Researchers measured Cr(OH)3 (2p, for Cr) and found that its core-level binding energy is 577.3 eV.